composition	transverse speed of sound (lab-measured) [km/s]
Ge (quasi-isotropic, 298 K)	3.18
Ho (293 K)	1.729
CdSe (piezoelectrically active shear mode, 300 K)	1.54
ZnS (along [100], 300 K)	3.31
Y (293 K)	2.38
W (along [111], 293 K)	2.82
Ca5(PO4)3F (fluorapatite)	3.81
C (Fd-3m, diamond, isotropic medium value, 298 K)	11.59
NaCl (halite, isotropic polycrystal average)	2.59
AlN (ceramic, typical polycrystalline ceramic, density 3.23 g/cm3)	6.27
Al2O3 (R-3c, α, isotropic average)	6.43
FeSiO3 (pyroxene (ferrosilite))	3.72